## Cu (99.999% pure, 293 K)
Measured results
resistivity: 1.673 μΩ cm

## W (2100 K)
Measured results
resistivity: 60.06 μΩ cm

## Mn2Al3 (printed as conductivity, 298 K)
Measured results
resistivity: 500 μΩ cm

## Ni0.776Fe0.224 (78.5Ni-21.5Fe by weight, rapidly cooled)
Measured results
resistivity: 21 μΩ cm

## Sn (273 K)
Measured results
resistivity: 10.1 μΩ cm

## C9.5AlCl3Br0.6 (conductivity, stage 1, in the basal plane, 300 K)
Measured results
resistivity: 3.7 μΩ cm

## Cr5B3 (298 K)
Measured results
resistivity: 49 μΩ cm

## Pd (1273 K)
Measured results
resistivity: 40 μΩ cm

## Al70Cu15Ru15 (icosahedral quasicrystal, electrical conductivity, 300 K)
Measured results
resistivity: 4410 μΩ cm

## Au (cubic, purest metal, from measured resistivity-temperature coefficient product, 273 K)
Measured results
resistivity: 2.04 μΩ cm

## Ag0.949Pd0.051 (polycrystal, 400 K)
Measured results
resistivity: 4.34 μΩ cm

## Fe0.592Ni0.408 (298 K)
Measured results
resistivity: 64.5 μΩ cm

## UN (Fm-3m, NaCl type)
Measured results
resistivity: 176 μΩ cm

## Ti (electrical conductivity, 298 K)
Measured results
resistivity: 43.5 μΩ cm

## TiC (ceramic)
Measured results
resistivity: 100 μΩ cm

## Ag (773 K)
Measured results
resistivity: 4.7 μΩ cm

## MoSi2 (film, approximate; metal on polysilicon, sintered at 1100 C)
Measured results
resistivity: 90 μΩ cm

## Fe (ingot iron, commercial purity)
Measured results
resistivity: 10 μΩ cm

## Au (wrought metal, 293 K)
Measured results
resistivity: 2.35 μΩ cm

## Cu (spectrographically pure, 293 K)
Measured results
resistivity: 1.673 μΩ cm

## Ga (ideal, residual resistivity subtracted, 150 K)
Measured results
resistivity: 6.8 μΩ cm

## Cu0.683Ni0.317 (polycrystal, 400 K)
Measured results
resistivity: 36.89 μΩ cm

## MoO2 (300 K)
Measured results
resistivity: 200 μΩ cm

## W2B5 (approximate value)
Measured results
resistivity: 21 μΩ cm